Task: give the experimental result for Pd2MnSb (Fm-3m, L2_1 Heusler).
Answer: Curie temperature 247 K

Q: What Curie temperature has been measured for NdFe12B6 (sample not single phase)?
A: 230 K.

Q: What Curie temperature has been measured for Y2Ni15?
A: 119 K.

Q: What Curie temperature has been measured for Gd3Fe5O12 (garnet, approximate)?
A: 563 K.

Task: give the experimental result for Y2Fe17N2.4 (R-3m, Th2Zn17 type).
Answer: Curie temperature 723 K

Task: give the experimental result for CuRh0.5Cr1.5Se4.
Answer: Curie temperature 350 K

Q: What Curie temperature has been measured for Pr1.11Fe4B4?
A: 3.5 K.

Q: What Curie temperature has been measured for CoFe2Se4?
A: 125 K.